Laboratory data

Se (to bco structure) | measured | transition pressure 28 GPa
SiO2 (stishovite, approximate, second-order soft-mode transition) | measured | transition pressure 50 GPa
Na (Na-V (incommensurate host-guest), to Na-VI, transparent insulating hP4 structure; approximate) | measured | transition pressure 200 GPa
SnO2 (CaCl2 type, to alpha-PbO2 type) | measured | transition pressure 14 GPa
KCl (Fm-3m, B1, to B2, plastic wave stress extrapolated to infinite sample thickness, 426 K) | measured | transition pressure 2.1 GPa
As (R-3m, A7, to simple cubic) | measured | transition pressure 25 GPa
Li2S (Fm-3m, antifluorite, to anticottunite (anti-PbCl2)) | measured | transition pressure 12 GPa
Fe2TiO4 (Fd-3m, cubic spinel, to tetragonal spinel, approximate, 298 K) | measured | transition pressure 9 GPa